Laboratory data

## V1.86Ta0.14Hf0.79 (Fd-3m, C15, nominal Hf-deficient composition)
Measured results
superconducting temperature: 10 K

## HgBa2Ca2Cu3O8 (nominal formula, oxygen content variable)
Measured results
superconducting temperature: 135 K

## NdMo6S8
Measured results
superconducting temperature: 3.3 K

## TiO
Measured results
superconducting temperature: 2 K

## SnMo6S8 (Chevrel phase)
Measured results
superconducting temperature: 12 K

## C (graphene, magic-angle twisted bilayer, twist about 1.05-1.16 degrees)
Measured results
superconducting temperature: 1.7 K

## Cd (zero magnetic field)
Measured results
superconducting temperature: 0.56 K

## MgB2
Measured results
superconducting temperature: 39 K

## LaTl3 (Pm-3m, AuCu3 type)
Measured results
superconducting temperature: 1.6 K

## Bi2Sr2CaCu2O8 (Bi2212, optimally doped, oxygen content 8+delta)
Measured results
superconducting temperature: 89 K

## Ge0.937Te (f.c.c.)
Measured results
superconducting temperature: 0.3 K

## Tl2Ba2Ca2Cu3O10 (Tl-2223, annealed in vacuum-sealed quartz tube)
Measured results
superconducting temperature: 127 K

## Tl2Ba2Ca2Cu3O10 (Tl-2223, nominal formula)
Measured results
superconducting temperature: 125 K

## Mo0.5Re0.5 (bcc)
Measured results
superconducting temperature: 12 K

## HgBa2CaCu2O6 (maximum Tc, with excess oxygen x)
Measured results
superconducting temperature: 127 K

## Ti0.865Co0.135 (β, as-cast)
Measured results
superconducting temperature: 3.9 K

## SrPd2Sb2 (P4/nmm, polycrystal, CaBe2Ge2 type, low-Tc superconducting phase of the CaBe2Ge2-type polymorph)
Measured results
superconducting temperature: 1.4 K

## Pr0.88LaCe0.12CuO3.96
Measured results
superconducting temperature: 22 K

## LiFeAs (zero resistance)
Measured results
superconducting temperature: 18 K

## BSr2Ca4Cu5O13
Measured results
superconducting temperature: 85 K

## Hg (α)
Measured results
superconducting temperature: 4.2 K

## La (Fm-3m, β, A1)
Measured results
superconducting temperature: 5.9 K

## V2.7Cr0.3Si
Measured results
superconducting temperature: 11 K

## YBa2Cu2.94Zn0.06O7 (polycrystal)
Measured results
superconducting temperature: 75 K

## SrTiO3 (doped)
Measured results
superconducting temperature: 0.43 K

## Hg (solid)
Measured results
superconducting temperature: 4.2 K

## Ti0.75Nb0.25 (homogenized and cold-worked 99.9%)
Measured results
superconducting temperature: 7.1 K

## YBa2Cu3O6.45 (orthorhombic)
Measured results
superconducting temperature: 45 K

## V3Si (fast-neutron irradiated 4x10^20 cm^-2, annealed 430 C)
Measured results
superconducting temperature: 4.5 K

## Ba2CaCu2O6 (0212, highest reported, optimized doping, nominal formula)
Measured results
superconducting temperature: 90 K

## RuC
Measured results
superconducting temperature: 2 K

## LaGe1.7 (ThSi2 type)
Measured results
superconducting temperature: 2 K